CaCO3 (calcite, cleavage rhombohedron plane) by measurement -> surface energy 0.23 J/m²
MgO (in liquid nitrogen, 77 K) by measurement -> surface energy 1.5 J/m²
MgO (fracture surface energy of cleavage plane, in liquid nitrogen, 77 K) by measurement -> surface energy 1.5 J/m²
CaF2 ((111) face, fluorite, 78 K) by measurement -> surface energy 0.45 J/m²
GaAs ((110) face, fracture energy) by measurement -> surface energy 0.87 J/m²
SrF2 (Fm-3m, fluorite) by measurement -> surface energy 0.26 J/m²